Reported measurements

- Al (293 K): Grüneisen parameter (measured) 2.2
- Cd (at normal volume (V/V0 = 1)): Grüneisen parameter (measured) 2.3
- PbTe (approximate value): Grüneisen parameter (measured) 2
- ReO3 (cubic, from measured expansion, bulk modulus and heat capacity, 293 K): Grüneisen parameter (measured) 0.29